| compound | heat capacity [J/(mol K)], lab-measured |
|---|---|
| Co (mean over 0 to 100 C, 273 to 373 K) | 25.2 |
| Fe (Armco iron, commercial purity) | 25.2 |